compound	Vickers hardness (lab-measured) [kgf/mm²]
ZrO2	1600